{"formula": "CaSe", "source": "experimental", "density [g/cm³]": 3.806}
{"formula": "Ag4Sn (P63/mmc, Mg type (hP2))", "source": "experimental", "density [g/cm³]": 10}
{"formula": "Mn3(Co(CN)6)2(H2O)13 (Fm-3m)", "source": "experimental", "density [g/cm³]": 1.62}
{"formula": "BiF3 (printed as specific gravity)", "source": "experimental", "density [g/cm³]": 8.75}
{"formula": "Bi0.9Nd0.1FeO3 (ceramic, X-ray density, nominal composition, minor impurity phases present)", "source": "experimental", "density [g/cm³]": 8.28}
{"formula": "Ag (pure, hammered, from specific gravity)", "source": "experimental", "density [g/cm³]": 10.5}
{"formula": "Ta4AlC3 (β, 413 MAX phase, theoretical density from lattice parameters)", "source": "experimental", "density [g/cm³]": 13.36}
{"formula": "Nb2O5 (TT (pseudohexagonal), 298 K)", "source": "experimental", "density [g/cm³]": 4.99}
{"formula": "Na2CO3", "source": "experimental", "density [g/cm³]": 2.44}
{"formula": "CsAl(SO4)2(H2O)12 (cubic)", "source": "experimental", "density [g/cm³]": 2.0215}
{"formula": "Mg(NH4)2(SO4)2(H2O)6 (boussingaultite)", "source": "experimental", "density [g/cm³]": 1.72}
{"formula": "BaTiO3 (powder, tetragonal, X-ray density)", "source": "experimental", "density [g/cm³]": 6.016}
{"formula": "Na6Pb3(PS4)4 (β (cubic), from X-ray cell, 173 K)", "source": "experimental", "density [g/cm³]": 3.584}
{"formula": "U5Sb4 (hexagonal)", "source": "experimental", "density [g/cm³]": 12.14}
{"formula": "Ba(OH)2 (rhombic, 293 K)", "source": "experimental", "density [g/cm³]": 4.5}
{"formula": "FeAs", "source": "experimental", "density [g/cm³]": 7.86}
{"formula": "K4SnS4(H2O)4 (triclinic, calculated from lattice parameters)", "source": "experimental", "density [g/cm³]": 2.29}
{"formula": "Na3AsO4(H2O)12", "source": "experimental", "density [g/cm³]": 1.736}
{"formula": "Li7Cd4.5Ge4Se16 (orthorhombic, 153 K)", "source": "experimental", "density [g/cm³]": 4.453}
{"formula": "Tc (hexagonal)", "source": "experimental", "density [g/cm³]": 11.49}
{"formula": "Na2SO4(H2O)10 (specific gravity 60/60 F, 289 K)", "source": "experimental", "density [g/cm³]": 1.464}
{"formula": "RhSb (Pnma, MnP type, bracketed value, consistent with X-ray cell)", "source": "experimental", "density [g/cm³]": 10.27}
{"formula": "Fe3Al2Si3O12 (Ia-3d, almandine garnet)", "source": "experimental", "density [g/cm³]": 4.32}
{"formula": "KCl (sylvite, mineral, specific gravity)", "source": "experimental", "density [g/cm³]": 1.99}
{"formula": "Na4Ti2Si8O22(H2O)5 (penkvilksite, measured specific gravity)", "source": "experimental", "density [g/cm³]": 2.58}
{"formula": "Eu3Al2P4 (X-ray density, 200 K)", "source": "experimental", "density [g/cm³]": 4.858}
{"formula": "SiO2 (amorphous, approximate value, transparent fused silica)", "source": "experimental", "density [g/cm³]": 2.2}
{"formula": "Cu3As (I-43d, domeykite, calculated from X-ray cell)", "source": "experimental", "density [g/cm³]": 7.86}
{"formula": "CaCl2 (hydrophilite)", "source": "experimental", "density [g/cm³]": 2.2}
{"formula": "K2Si4O9(H2O) (orthorhombic, printed as specific gravity)", "source": "experimental", "density [g/cm³]": 2.417}
{"formula": "Na12Al12Si12O48(H2O)19 (P63/mmc, LOSOD zeolite)", "source": "experimental", "density [g/cm³]": 2.154}
{"formula": "K (solid at melting point, 335.25 K)", "source": "experimental", "density [g/cm³]": 0.851}